Bandgap
- dilanthanum tritelluride (La₂Te₃): 1.4 eV
- LaRhSn: 0 eV